Experimental results

CaMg(CO3)2 (dolomite, radio frequency, in the basal plane) was studied experimentally, and its static permittivity equals 7.5.
Ca3CoTa2O9 (ceramic, microwave frequency) was studied experimentally, and its static permittivity equals 23.
SiC (3C) was studied experimentally, and its static permittivity equals 10.
AlP (derived from refractive index and phonon frequencies) was studied experimentally, and its static permittivity equals 9.8.
CdSe (P63mc, wurtzite, constant strain, along c) was studied experimentally, and its static permittivity equals 10.
As measured, BaTiO3 (ceramic, 96% dense, 6 um grains, 303 K) is found to have a static permittivity of 2950.
Se (amorphous, at 10 GHz, 298 K) was studied experimentally, and its static permittivity equals 6.
BaZr0.25Ti0.75O3 (film, perovskite, polycrystalline 0.4 um film on Pt/Ti/SiO2/Si, zero field, low frequency, 293 K) was studied experimentally, and its static permittivity equals 507.
Al2O3 (ceramic, 99.6% alumina) was studied experimentally, and its static permittivity equals 9.9.
TiO2 (P42/mnm, rutile, at 75 cm wavelength, along c) was studied experimentally, and its static permittivity equals 173.
As measured, ZnGeP2 (neither constant stress nor constant strain, along c) is found to have a static permittivity of 12.
As measured, AgI is found to have a static permittivity of 9.1.